W (3000 K) by measurement -> thermal conductivity 0.91 W/(cm K)
Ce2S3 (resolidified from melt, 300 K) by measurement -> thermal conductivity 0.006 W/(cm K)
C (Fd-3m, diamond, isotopically enriched, 298 K) by measurement -> thermal conductivity 30 W/(cm K)
Au (298.2 K) by measurement -> thermal conductivity 3.2 W/(cm K)
Ge (high purity, 298 K) by measurement -> thermal conductivity 0.59 W/(cm K)
AlAs (cubic, 300 K) by measurement -> thermal conductivity 0.91 W/(cm K)
BeO (ceramic, 98% BeO) by measurement -> thermal conductivity 2.1 W/(cm K)
B4C (300 K) by measurement -> thermal conductivity 0.3 W/(cm K)
Fe (at least 99.9% pure, 1600 K) by measurement -> thermal conductivity 0.33 W/(cm K)
ZrC (ceramic, hot-pressed, 6.18 g/cm3, 11.0 wt% C, 1838.2 K) by measurement -> thermal conductivity 0.39 W/(cm K)
Al2O3 (sapphire, 50 K) by measurement -> thermal conductivity 60 W/(cm K)
Ni (purity at least 99.9%, 100 K) by measurement -> thermal conductivity 1.6 W/(cm K)
ZrH1.5 (60 at.% H; data scatter, 598.2 K) by measurement -> thermal conductivity 0.24 W/(cm K)
Al2O3 (ceramic, specific gravity 3.8, 293 K) by measurement -> thermal conductivity 0.29 W/(cm K)
Zn (hexagonal) by measurement -> thermal conductivity 1.1 W/(cm K)
UO2.045 (ceramic, 96% dense, not corrected for porosity, 382 K) by measurement -> thermal conductivity 0.038 W/(cm K)
Mg (900 K) by measurement -> thermal conductivity 1.4 W/(cm K)
C (Fd-3m, diamond, 90 K) by measurement -> thermal conductivity 100 W/(cm K)
Si by measurement -> thermal conductivity 1.6 W/(cm K)
H2O (ordinary hexagonal ice, 273 K) by measurement -> thermal conductivity 0.021 W/(cm K)
GaAs (at high temperature, not room temperature) by measurement -> thermal conductivity 0.07 W/(cm K)
In (tetragonal, 298 K) by measurement -> thermal conductivity 0.82 W/(cm K)
Ti (at least 99.9% pure, 1800 K) by measurement -> thermal conductivity 0.27 W/(cm K)
ZnO (ceramic, sintered, density 5.20 g/cm3, 413.2 K) by measurement -> thermal conductivity 0.18 W/(cm K)
Zr (polycrystal, 373.2 K) by measurement -> thermal conductivity 0.22 W/(cm K)
ZrN (ceramic, hot-pressed, density 6.50 g/cm3, 1758.2 K) by measurement -> thermal conductivity 0.24 W/(cm K)
Nd (polycrystal, provisional value, 373.2 K) by measurement -> thermal conductivity 0.17 W/(cm K)
SiO2 (amorphous, bulk) by measurement -> thermal conductivity 0.01 W/(cm K)
Fe (purity at least 99.9%, 3 K) by measurement -> thermal conductivity 2.2 W/(cm K)
TlBr (cubic, 316.2 K) by measurement -> thermal conductivity 0.0059 W/(cm K)
Cu (Fm-3m, fcc) by measurement -> thermal conductivity 4.1 W/(cm K)
Ca (Fm-3m, face centered cubic, 298 K) by measurement -> thermal conductivity 2 W/(cm K)